Laboratory data

- FeAl(PO4)(OH)2(H2O) (childrenite, orthorhombic): unit cell (measured) a = 10.38 Å, b = 13.36 Å, c = 6.91 Å
- (NPBr2)4 (P42/n): unit cell (measured) a = 11.18 Å, c = 6.29 Å
- Al3Ni2 (hexagonal): unit cell (measured) c = 4.88 Å
- Mg17Ce2 (P63/mmc, Ni17Th2 type, possibly Mg-rich of stoichiometry): unit cell (measured) a = 10.33 Å, c = 10.25 Å
- Fe3PtN (perovskite): unit cell (measured) a = 3.86 Å
- KI (Fm-3m, NaCl structure): unit cell (measured) a = 7.05 Å
- Te (A8 (Se type), hexagonal, 298 K): unit cell (measured) a = 4.46 Å, c = 5.93 Å
- Fe2P (P-62m, Fe2P type): unit cell (measured) a = 5.86 Å, c = 3.46 Å